NaI | experimental | density 3.64 g/cm³
Al2O3 (listed as bulk density) | experimental | density 3.97 g/cm³
Ag2WO4 (Pnn2, high-temperature) | experimental | density 7.88 g/cm³
CaSO4(H2O)2 (gypsum, pigment, from specific gravity) | experimental | density 2.36 g/cm³
SnI4(S8)2 (monoclinic, metastable modification) | experimental | density 2.8 g/cm³
InLaS3 (Pbam, orthorhombic) | experimental | density 4.58 g/cm³
AlN (ceramic, 99.8% purity) | experimental | density 3.26 g/cm³
CdGeP2 (I-42d, chalcopyrite, from lattice constants) | experimental | density 4.62 g/cm³
Cu4Br2(OH)6 (orthorhombic) | experimental | density 4 g/cm³
Hf (293 K) | experimental | density 13.27 g/cm³
Li2MoO4 | experimental | density 3.03 g/cm³
Ca5(AsO4)3(OH) (johnbaumite, calculated from cell) | experimental | density 3.73 g/cm³